- GdAs (Fm-3m, NaCl structure): unit cell (experimental) a = 5.86 Å
- Tl4GeS4 (monoclinic): unit cell (experimental) a = 12.501 Å
- W2C (hexagonal L'3): unit cell (experimental) a = 2.98 Å, c = 4.71 Å
- ErSi: unit cell (experimental) a = 4.19 Å, c = 3.79 Å
- NpBe13: unit cell (experimental) a = 10.276 Å
- Ni(NH3)6I2 (J1_1 type): unit cell (experimental) a = 10.9 Å
- Ti0.8Ru0.2 (Im-3m, β (bcc)): unit cell (experimental) a = 3.186 Å
- CdTe (P63mc, wurtzite, 298 K): unit cell (experimental) a = 4.57 Å, c = 7.47 Å
- CaFeTi2O6 (P42/nmc, ordered perovskite, tetragonal, 84 K): unit cell (experimental) a = 7.51 Å, c = 7.54 Å
- Co3N (hexagonal): unit cell (experimental) a = 2.66 Å, c = 4.35 Å
- Al2DyGe2 (P-3m1, La2O3 type): unit cell (experimental) a = 4.204 Å, c = 6.681 Å
- CdSe (hexagonal, point group 6mm): unit cell (experimental) c = 7.015 Å
- Cs2KPdF6 (I4/mmm, tetragonal, face-centred F4/mmm cell, 298 K): unit cell (experimental) a = 9.04 Å, c = 9.32 Å
- Ni53Mn25Ga22 (I4/mmm, powder, tetragonal): unit cell (experimental) a = 3.865 Å, c = 6.596 Å
- K (Im-3m, bcc): unit cell (experimental) a = 5.225 Å
- Ni17.0Al13.9Si5.1O48 (phase II, manganostibite type): unit cell (experimental) a = 5.66 Å, b = 17.298 Å, c = 8.11 Å
- YVO4 (tetragonal, Nd-doped laser crystal): unit cell (experimental) a = 7.12 Å, c = 6.29 Å
- NaHg (α, orthorhombic, distorted CsCl): unit cell (experimental) a = 7.184 Å, b = 10.784 Å, c = 5.198 Å
- Pr1.5Er1.5Si1.67Se7 (hexagonal): unit cell (experimental) a = 10.479 Å, c = 5.973 Å
- PbBi2Nb2O9 (Aurivillius m=2, 298 K): unit cell (experimental) a = 5.491 Å, b = 5.5 Å, c = 25.531 Å
- Cu(NH3)4SO4(H2O) (orthorhombic): unit cell (experimental) a = 7.07 Å, b = 12.12 Å, c = 10.66 Å
- W2B (tetragonal): unit cell (experimental) c = 4.744 Å
- TaC0.984 (γ, 978 K): unit cell (experimental) a = 4.474 Å
- Ag: unit cell (experimental) a = 4.069 Å